## AlAs (indirect, extrapolated to 0 K, 0 K)
Experimental results
band gap: 2.25 eV

## CuInSe2 (film, direct, depends on grain size, absorption, 300 K)
Experimental results
band gap: 1.0 eV

## AlSb (indirect, p-type, optical absorption, 300 K)
Experimental results
band gap: 1.62 eV

## CuInSe2 (I-42d, PL)
Experimental results
band gap: 1.04 eV

## InP
Experimental results
band gap: 1.25 eV

## GaP (indirect, 300 K)
Experimental results
band gap: 2.27 eV

## Fe2O3 (powder, lightly Nb- or Mg-doped)
Experimental results
band gap: 2.2 eV

## La2Sn2O7 (Fd-3m, pyrochlore)
Experimental results
band gap: 4.3 eV

## CdSe (298 K)
Experimental results
band gap: 1.66 eV

## ZnS (P63mc, 2H)
Experimental results
band gap: 3.89 eV

## SiC (P63mc, 6H, approximate)
Experimental results
band gap: 3.05 eV

## ZnSe (from conductivity slope or optical absorption edge, not stated which, 298 K)
Experimental results
band gap: 2.6 eV

## SiO2 (amorphous, film, thermally grown film, approximate)
Experimental results
band gap: 8.9 eV

## TiO2 (P42/mnm, rutile, along c)
Experimental results
band gap: 3.05 eV

## ZnO (P63mc, wurtzite, direct, 300 K)
Experimental results
band gap: 3.37 eV

## Si (undoped, approximate, 298 K)
Experimental results
band gap: 1.12 eV

## GaP (300 K)
Experimental results
band gap: 2.3 eV

## Ga0.52In0.48P (film, lattice-matched to GaAs)
Experimental results
band gap: 1.97 eV

## BiOCl (P4/nmm, tetragonal)
Experimental results
band gap: 3.2 eV

## Mg2Ge
Experimental results
band gap: 0.6 eV

## GaInP2 (CuPt-ordered, spontaneously ordered sample, approximate value, 298 K)
Experimental results
band gap: 1.8 eV

## ZnSe (direct, two-photon spectroscopy, 6 K)
Experimental results
band gap: 2.82 eV

## CuInSe2
Experimental results
band gap: 1.07 eV

## AgIn5S8
Experimental results
band gap: 1.6 eV

## Fe2O3 (α (hematite))
Experimental results
band gap: 2.2 eV

## NbS2Cl2 (indirect, optical absorption, 298 K)
Experimental results
band gap: 1.89 eV

## GaSb (direct, 0 K)
Experimental results
band gap: 0.81 eV

## HgS (α (trigonal))
Experimental results
band gap: 2.0 eV

## Rb2Au2Cd2S4 (orthorhombic)
Experimental results
band gap: 2.81 eV

## PbS (galena, approximate value)
Experimental results
band gap: 0.4 eV

## AlN (P63mc, wurtzite, direct, 300 K)
Experimental results
band gap: 6.21 eV

## CdS (hexagonal)
Experimental results
band gap: 2.43 eV